Laboratory data

As measured, Pb0.8Sn0.2Te (Fm-3m, NaCl type, 300 K) is found to have a linear thermal expansion coefficient of 20 10⁻⁶/K.

As measured, Ti (α, in the basal plane, 273 to 973 K) is found to have a linear thermal expansion coefficient of 9.9 10⁻⁶/K.

As measured, Al2O3 (ceramic, 99.9% pure, 298 to 1473 K) is found to have a linear thermal expansion coefficient of 8.3 10⁻⁶/K.

As measured, SiO2 (amorphous, film, thermally grown oxide) is found to have a linear thermal expansion coefficient of 0.35 10⁻⁶/K.

AlN (ceramic, mean up to the stated temperature) was studied experimentally, and its linear thermal expansion coefficient equals 4.8 10⁻⁶/K.

As measured, Se is found to have a linear thermal expansion coefficient of 49.27 10⁻⁶/K.

Ru (hexagonal, along c, 298 K) was studied experimentally, and its linear thermal expansion coefficient equals 8.63 10⁻⁶/K.

As measured, W (873 to 1273 K) is found to have a linear thermal expansion coefficient of 5.2 10⁻⁶/K.

Mg (in the basal plane, 14 K) was studied experimentally, and its linear thermal expansion coefficient equals 0.13 10⁻⁶/K.

In2Se3 (α, along c, 290 to 470 K) was studied experimentally, and its linear thermal expansion coefficient equals 11.5 10⁻⁶/K.

As measured, Mg2Al4Si5O18 (ceramic, β cordierite, 298 to 1273 K) is found to have a linear thermal expansion coefficient of 1.8 10⁻⁶/K.

As measured, Nb (polycrystal, bcc, 99.97 wt% pure, recrystallized) is found to have a linear thermal expansion coefficient of 7.2 10⁻⁶/K.

As measured, SiC (ceramic, β cubic, CVD material) is found to have a linear thermal expansion coefficient of 5.5 10⁻⁶/K.

SiC (ceramic, pressureless sintered, 3.2 g/cm3) was studied experimentally, and its linear thermal expansion coefficient equals 4 10⁻⁶/K.

As measured, Ni (polycrystal, commercial purity, 298 K) is found to have a linear thermal expansion coefficient of 11.9 10⁻⁶/K.

As measured, Pr0.4Sr0.6Co0.8Fe0.2O3 (perovskite, 373 to 973 K) is found to have a linear thermal expansion coefficient of 18.5 10⁻⁶/K.